Values from experiment

## Al2O3 (R-3c, corundum)
Lab-measured results
Knoop hardness: 20.2 GPa

## TiC (Fm-3m, (001) face, rocksalt, along [110], 298 K)
Lab-measured results
Knoop hardness: 26.95 GPa

## CaSO4(H2O)2 (gypsum)
Lab-measured results
Knoop hardness: 0.32 GPa

## TaB2 (P6/mmm, C32, 30 g load)
Lab-measured results
Knoop hardness: 24.9 GPa